FeSO4(H2O) (szomolnokite) | experimental | density 3 g/cm³
BeAl2O4 (chrysoberyl, yellow gem) | experimental | density 3.7 g/cm³
SiO2 (amorphous, film, fused silica, 296 K) | experimental | density 2.1 g/cm³
UAl3 (cubic) | experimental | density 6.8 g/cm³
(NH4)2B10O16(H2O)5 (ammonioborite) | experimental | density 1.8 g/cm³
U (orthorhombic) | experimental | density 19 g/cm³
Pd (given as relative density) | experimental | density 12 g/cm³
Ce (given as specific gravity) | experimental | density 6.9 g/cm³